Experimental results

compound, source, Vickers hardness [kgf/mm²]
"SiC (abrasive-paper grain, load-independent corrected value)", measured, 2700
Fe80P16C3B1 (amorphous), measured, 819
Rh0.608Pd0.392 (HV 5), measured, 235
Cr7C3, measured, 1336
"Rh (film, electroplated, approximate)", measured, 600
"CoCrFeNi (polycrystal, fcc, as-built by plasma arc additive manufacturing)", measured, 139
"TaC (Fm-3m, NaCl type)", measured, 1550
SiO2 (load 0.05 kgf), measured, 1100